Experimental results

Measurements on La(OH)2Cl (1s monoclinic) yield a unit cell of b = 3.992 Å.
Measurements on Ti3SiC2 (MAX phase) yield a unit cell of a = 3.06 Å, c = 17.67 Å.